Reported measurements

[measured] CaBa(CO3)2 (at 589 nm, barytocalcite, natural, minor Sr, middle principal value): refractive index = 1.682